Researchers measured Cs2S5(H2O) (triclinic) and found that its unit cell is a = 6.91 Å, b = 7.81 Å, c = 10.14 Å.
Researchers measured Zn2Sm8(SiO4)6O2 (P63/m) and found that its unit cell is a = 9.42 Å, c = 6.85 Å.
When La3Ni0.5SnS7 (hexagonal) is measured, the unit cell is a = 10.249 Å, c = 6.045 Å.
When P4S5 is measured, the unit cell is a = 6.412 Å, b = 10.903 Å, c = 6.694 Å.
When NiO (Fm-3m, NaCl-type, pseudocubic, slight rhombohedral distortion below Neel temperature, 298 K) is measured, the unit cell is a = 4.176 Å.
Researchers measured BaHgSnS4 (β, orthorhombic) and found that its unit cell is c = 6.613 Å.
Researchers measured Cu0.9754Ti0.0246 (Fm-3m, A1 (fcc)) and found that its unit cell is a = 3.626 Å.
Researchers measured AgCuSe (orthorhombic, in two-phase Ag1.5Cu0.5Se sample, 293 K) and found that its unit cell is a = 4.105 Å, b = 20.35 Å, c = 6.31 Å.
Researchers measured PdSe2 (distorted pyrite-type orthorhombic) and found that its unit cell is a = 5.71 Å.
When AcF3 (P-3c1, powder, LaF3 type, along c) is measured, the unit cell is c = 7.55 Å.
When USi3 (Pm-3m, Cu3Au type) is measured, the unit cell is a = 4.04 Å.
When HgWO4 is measured, the unit cell is a = 11.375 Å, b = 6.007 Å, c = 5.145 Å.